- Co (heat of atomization): cohesive energy (experimental) 4.6 eV per atom